Consider SmTaO4, which has a gap of approximately 3.68 eV. Sm2O3 is a wide-gap material. Its gap is 5.0 eV.